Experiment gives PbS (rock salt, 4 K) a zone-centre TO phonon of 8.1 meV.

Experiments find that GaAs (p-type) has a zone-centre TO phonon of 34 meV.

Experiments find that ZnO (hexagonal, 300 K) has a zone-centre TO phonon of 51 meV.

Experiment gives Ge (optical phonon energy) a zone-centre TO phonon of 37 meV.

Experiments find that C (Fd-3m, diamond, triply degenerate Raman mode, type IIb) has a zone-centre TO phonon of 167 meV.

Experiments find that ZnSe (P63mc, wurtzite, 4 K) has a zone-centre TO phonon of 26 meV.

Experiments find that NaCl (300 K) has a zone-centre TO phonon of 21 meV.

Experiment gives InAs (F-43m, zinc blende, 300 K) a zone-centre TO phonon of 27 meV.